- FeS (P-62c, troilite, natural, in Colby L6 chondrite, for Fe): hyperfine field (experimental) 30.9 T
- Y3Fe5O12 (Ia-3d, powder, garnet, octahedral 16(a) site, for Fe, 298 K): hyperfine field (experimental) 48.9 T
- LaOFeAs (As site, magnetically ordered state, for As, 2.2 K): hyperfine field (experimental) 1.6 T
- MnO (from low-temperature nuclear hyperfine specific heat, for Mn): hyperfine field (experimental) 61 T
- Fe (dilute impurity in iron host, for Rb): hyperfine field (experimental) 5.4 T
- Fe (film, α, α-Fe component in sputtered Fe/AlN multilayers, for Fe, 298 K): hyperfine field (experimental) 34 T
- YFeO3 (Fe site, for Fe, 4.2 K): hyperfine field (experimental) 55.2 T
- Fe16N2 (α'', site 0 (no N near neighbours), in aged Fe-N martensite, for Fe): hyperfine field (experimental) 39.9 T
- Gd3In (dilute 119Sn impurity in host, for Sn, 5 K): hyperfine field (experimental) 37 T
- NiRh2O4 (spinel, Ni2+ at tetrahedral site, positive sign, for Ni): hyperfine field (experimental) 2.5 T
- Y3Co11B4 (6i site, for Co, 4.2 K): hyperfine field (experimental) 5.3 T
- Gd5Sn3 (for Sn): hyperfine field (experimental) 28 T
- Li0.35Zn0.2Ni0.1Fe2.35O4 (Fd-3m, spinel, tetrahedral A site, for Fe): hyperfine field (experimental) 38.1 T
- Li0.62Ti0.32Fe2.03O4 (Fd-3m, powder, spinel, A site, for Fe, 298 K): hyperfine field (experimental) 48.6 T
- Y3Fe5O12 (amorphous, average of distribution, for Fe, 4.2 K): hyperfine field (experimental) 45 T
- CuFeS2 (chalcopyrite, second of two fitted Fe sites, natural sample, for Fe, 298 K): hyperfine field (experimental) 36.9 T
- NpP (site I, for Np, 4.2 K): hyperfine field (experimental) 330 T
- MgFe2O4 (spinel, octahedral site, formed in olivine heated 17 h at 1200 °C, for Fe, 298 K): hyperfine field (experimental) 49.6 T
- Fe2.875Cr0.125Al0.5Si0.5 (Fe with 8 Fe nearest neighbours (B site), for Fe, 298 K): hyperfine field (experimental) 29.29 T
- FeOCl (for Fe, 4.2 K): hyperfine field (experimental) 43 T
- Gd2Fe14B (4f site, for Gd, 4.2 K): hyperfine field (experimental) 14.7 T
- Y1.5Gd1.5Al0.4Cr0.4Fe4.2O12 (Ia-3d, powder, garnet, tetrahedral (d) site, for Fe, 298 K): hyperfine field (experimental) 36.7 T
- Ni (dilute 86Sr impurity in Ni host, for Sr): hyperfine field (experimental) 5.42 T
- Fe2O3 (for Fe, 298 K): hyperfine field (experimental) 51.5 T